Values from experiment

[measured] CaB3O4(OH)3(H2O)2 (at 589 nm, meyerhofferite, greatest principal value): refractive index = 1.56
[measured] SrCO3 (Pnma, at 589 nm, strontianite, least principal value): refractive index = 1.519
[measured] Al2SiO5 (at 589 nm, sillimanite, dark brown crystal, least principal value): refractive index = 1.6549
[measured] PbTe (300 K): refractive index = 6.06